composition & method & band gap [eV] \\
\hline
SiC (F-43m, 3C, 300 K) & experiment & 2.2 \\
Os2Si3 (orthorhombic) & experiment & 2.3 \\
SiC (2H) & experiment & 3.2 \\
SiO2 (amorphous, film, thermally grown, approximate) & experiment & 9.0 \\